Values from experiment

[measured] MgO (300 K): elastic constant C11 = 289.3 GPa
[measured] MgSiO3 (perovskite, 295 K): elastic constant C11 = 515 GPa
[measured] GaSb (zincblende, 300 K): elastic constant C11 = 88.3 GPa
[measured] K (195 K): elastic constant C11 = 3.89 GPa
[measured] KNbO3 (constant electric field, 298 K): elastic constant C11 = 224 GPa
[measured] Ba2NaNb5O15 (orthorhombic mm2, constant electric field): elastic constant C11 = 239 GPa
[measured] Pd (Fm-3m, fcc, adiabatic, 300 K): elastic constant C11 = 227.1 GPa
[measured] Cu (Fm-3m, fcc): elastic constant C11 = 176.2 GPa
[measured] HgTe (298 K): elastic constant C11 = 53.61 GPa
[measured] Mn2SiO4 (400 K): elastic constant C11 = 254.8 GPa
[measured] (ZrO2)0.8(Y2O3)0.2 (cubic): elastic constant C11 = 372 GPa
[measured] LiTaO3 (constant electric field, 298 K): elastic constant C11 = 233 GPa
[measured] Fe3O4 (magnetite): elastic constant C11 = 272.5 GPa
[measured] RbBr (Fm-3m, NaCl structure, adiabatic, 298 K): elastic constant C11 = 31.6 GPa
[measured] Cu (298 K): elastic constant C11 = 171 GPa
[measured] AlSb (F-43m, zinc blende, 296 K): elastic constant C11 = 88.34 GPa
[measured] CeB6 (Pm-3m, CsCl-type): elastic constant C11 = 508 GPa
[measured] Fe (cubic): elastic constant C11 = 232 GPa
[measured] LiF (280 K): elastic constant C11 = 112.2 GPa
[measured] SiO2 (quartz): elastic constant C11 = 86.75 GPa
[measured] MgCu2 (Fd-3m): elastic constant C11 = 125 GPa
[measured] U (α-U): elastic constant C11 = 215 GPa
[measured] Fe0.943O (cubic, 298 K): elastic constant C11 = 218.4 GPa
[measured] La3Ga5SiO14 (P321, langasite): elastic constant C11 = 188.75 GPa